Laboratory data

composition & method & piezoelectric coefficient d11 [pC/N] \\
\hline
Ca3Ga2Ge4O14 & experiment & 5.38 \\
SiO2 (quartz, X-cut, magnitude only, approximate, 298 K) & experiment & 2.3 \\
Sr3TaGa3Si2O14 (P321, langasite type, 298 K) & experiment & 4.9 \\
Se (trigonal) & experiment & 65 \\